compound, source, Young's modulus [GPa]
Ru, measured, 440
Ge0.2Se0.8 (amorphous), measured, 15
"Zr (polycrystal, pure annealed)", measured, 94
W (293 K), measured, 405
"MoNbTaVW (from compression stress-strain curve, 296 K)", measured, 180
"SiC (ceramic, beta, sintered)", measured, 410
"Al2O3 (ceramic, 298 K)", measured, 365
"Ni0.51Ti0.49 (polycrystal, austenite, uniaxial loading, strain up to 0.001, 322.5 K)", measured, 67